When CuO (specific gravity) is measured, the density is 6.43 g/cm³.